Laboratory data

formula	bond length (measured) [Å]
DyMn2O5 (Mn3+ site, square pyramid, shortest bond, for Mn-O)	1.911
Pu5Pt3 (P63/mcm, Mn5Si3 type, for Pu-Pu)	3.05
CoF2 (P42/mnm, rutile, for Co-F)	2.04
LiNi0.65Co0.15Mn0.2O2 (R-3m, 3a site, average over mixed cations, for Mn-O)	1.973